Reported measurements

[measured] Sr (polycrystal): work function = 2.4 eV
[measured] W: work function = 4.6 eV
[measured] TiO2 (effective thermionic work function at T, 2000 K): work function = 3.7 eV
[measured] Pr2O3 (effective work function at T, 1850 K): work function = 3.1 eV
[measured] PrB6 (approximate): work function = 3.1 eV
[measured] Au (average over surfaces): work function = 4.9 eV
[measured] Cu (film, polycrystalline film on glass, annealed to 473 K, (111) planes exposed): work function = 4.9 eV
[measured] Tl (polycrystal, less well substantiated): work function = 3.8 eV
[measured] Mo: work function = 4.4 eV
[measured] TaB: work function = 2.9 eV
[measured] Ag ((100) face): work function = 4.7 eV
[measured] SiC (effective Richardson value): work function = 3.5 eV
[measured] Re (Richardson value, A = 66 A/cm2/K2): work function = 4.8 eV
[measured] Mg (P63/mmc, hcp): work function = 3.7 eV
[measured] Mo ((110) face, bcc): work function = 5.1 eV
[measured] B (amorphous): work function = 4.5 eV
[measured] C: work function = 4.6 eV
[measured] Rh: work function = 5 eV
[measured] Cs2O (n-type): work function = 0.6 eV
[measured] WO3 (approximate, oxide layer formed on WSe2): work function = 6.7 eV
[measured] W (bulk metal): work function = 4.5 eV
[measured] Mn (W0 in W = W0 + alpha T, extrapolated to 0 K): work function = 4 eV
[measured] Pd (Fm-3m, fcc (A1)): work function = 5 eV
[measured] Ni ((100) face): work function = 4.9 eV